Experimental results

- InN (P63mc, film, wurtzite, strain-corrected, corrected for carrier filling and renormalization, spectroscopic ellipsometry, 298 K): band gap (lab-measured) 0.68 eV